Experimental results

compound, source, monoclinic angle β [°]
"Al(UO2)3O(PO4)2(OH)(H2O)7 (upalite, monoclinic)", measured, 111.5
"Ca2SiO4 (β, stabilised with B2O3)", measured, 94.6
"CdCr2Se4 (monoclinic, defect-NiAs related, high-pressure phase retained at ambient pressure)", measured, 91
"Th(ReO4)4(H2O)4 (powder, modification formed by hydrating anhydrous Th(ReO4)4)", measured, 96